Q: What refractive index has been measured for Rb2Ni(SO4)2(H2O)6 (at 656 nm, greatest principal value)?
A: 1.5033.